Measured properties

composition, source, saturation moment per atom [μB]
Tm, measured, 7.14
"PuP (Fm-3m, NaCl type, extrapolated to 0 K)", measured, 0.21
"NdGdFe16CoN2.8 (R-3m, powder, Th2Zn17 type, 300 K)", measured, 1.558
"TmFe4B (P6/mmm, CeCo4B type, 4.2 K)", measured, 0.193
Rh2NiGe (5 K), measured, 0.142
"Y2Fe14B (tetragonal R2Fe14B, 300 K)", measured, 1.62
"GdCo5 (hexagonal, 0 K)", measured, 0.2
"Ti0.88Co0.12O2 (P42/mnm, film, rutile, sputtered film, moment per Co, 12 at.% Co)", measured, 0.0376
LaCo5, measured, 1.21
"Fe40Ni40B20 (amorphous, room-temperature value, 298 K)", measured, 0.904
"ThCu3Mn4O12 (Im-3, perovskite-like)", measured, 0.45
"Co1.9Mn1.1O4 (spinel, 4 K)", measured, 0.157
Nd3Co11Ni2B2, measured, 1.02
"Cu2MnSn (Fm-3m, L2_1)", measured, 1.03
Fe0.6Rh0.4, measured, 2.26
"NdNi2Fe2B (at 7.5 T, 4.2 K)", measured, 0.915